Experimental results

Measurements on Ba3La3Ti5Ta5O30 (ceramic, at microwave frequency) yield a static permittivity of 127.
Measurements on CaTiO3 (ceramic, at microwave frequency) yield a static permittivity of 175.
By experiment, one obtains for LiNbO3 (3m, clamped, congruent Li/Nb=0.972, in the basal plane) a static permittivity of 46.
By experiment, one obtains for GaAs (high resistivity, microwave) a static permittivity of 13.
Measurements on Al2O3 (ceramic, α, 99.5% Al2O3 ceramic, at MHz frequency) yield a static permittivity of 11.
Measurements on Zn1.4Ti0.2Zr0.2Fe1.2O4 (α) yield a static permittivity of 39.
By experiment, one obtains for Pb(Zr0.95Ti0.05)O3 (ceramic, depoled, at 1 kHz, doped with about 2% Nb, 298 K) a static permittivity of 225.
Measurements on SiO2 (silica) yield a static permittivity of 3.8.
Measurements on Ba0.85Ca0.15Zr0.1Ti0.9O3 (ceramic) yield a static permittivity of 4500.
Measurements on Al23O27N5 (ALON, microwave, 35 GHz) yield a static permittivity of 9.3.
Measurements on Ba8Ta6Ni0.5Mg0.5O24 (ceramic, at microwave frequency) yield a static permittivity of 27.
Measurements on Ba2Ti9O20 (microwave frequency, dielectric resonator material) yield a static permittivity of 40.